composition, source, band gap [eV]
"Mg3Sb2 (α, from conductivity slope or optical absorption edge, not stated which, 298 K)", measured, 0.8
GaAs (semi-insulating), measured, 1.4
"Fe2O3 (α, n-type)", measured, 2.2
ZnS (approximate value), measured, 3.9